## CuAsSe2
Experimental results
melting point: 415 °C

## NaVO3 (monoclinic)
Experimental results
melting point: 630 °C

## Na2NbCl6
Experimental results
melting point: 582 °C

## XeO2F2 (solid, explodes)
Experimental results
melting point: 30.8 °C

## CaFe1.08Al0.92SiO6 (clinopyroxene, incongruent)
Experimental results
melting point: 1294 °C

## Ne (solid)
Experimental results
melting point: -248.59 °C

## Si4H10
Experimental results
melting point: -93.5 °C

## AgI (cubic)
Experimental results
melting point: 558 °C

## TlI
Experimental results
melting point: 440 °C

## TaB2 (hexagonal)
Experimental results
melting point: 3140 °C

## MnFe2O4
Experimental results
melting point: 1570 °C

## RbPbI3
Experimental results
melting point: 416 °C

## EuB6 (cubic, CsCl type)
Experimental results
melting point: 2660 °C

## PbMoO4 (scheelite type)
Experimental results
melting point: 1060 °C

## SbH3
Experimental results
melting point: -91 °C

## Ag (pure, oxygen-free)
Experimental results
melting point: 961.5 °C

## Ru (hcp)
Experimental results
melting point: 2310 °C

## ZrN
Experimental results
melting point: 2880 °C

## InCl3
Experimental results
melting point: 583 °C

## Ag0.429Mg0.571 (Pm-3m, B2, solidus)
Experimental results
melting point: 780 °C

## La2O3
Experimental results
melting point: 2316 °C

## NaMn2Cl5
Experimental results
melting point: 448 °C

## Na2MoO4
Experimental results
melting point: 686 °C

## Lu2SiO5
Experimental results
melting point: 2070 °C